Q: What vacancy migration energy has been measured for CsI (for Cs)?
A: 13 kcal/mol.